RhBi2 is a metal ($E_g$ = 0 eV). LuRh2 is a metal, with no band gap.